composition & method & refractive index \\
\hline
CsBr (infrared window material, rounded) & experiment & 1.7 \\
Pd (film, at 381 nm) & experiment & 1.259 \\
SiO2 (at 589 nm, 6-coordinate polymorph) & experiment & 1.812 \\
MoSi2 (I4/mmm, at 619.9 nm, C11b, along c) & experiment & 4.781 \\
KCl (at 23000 nm) & experiment & 1.3632 \\
CaC2O4(H2O) (P21/c, at 589 nm, whewellite, least principal value) & experiment & 1.489 \\
KFe2(PO4)2(OH)(H2O)2 (P21/c, at 589 nm, leucophosphite, greatest principal value) & experiment & 1.739 \\
CaMg(CO3)2 (R-3, at 589 nm, dolomite, along c) & experiment & 1.5115 \\
ThO2 (at 550 nm, thin-film databook value) & experiment & 1.8 \\
SrSO4 (at 486 nm, celestine, middle principal value, 291 K) & experiment & 1.6292 \\
Ca2Al2.91Fe0.09Si3O12(OH) (at 589 nm, clinozoisite, greatest principal value) & experiment & 1.7232 \\
CoF3 (at 589 nm, along c) & experiment & 1.726 \\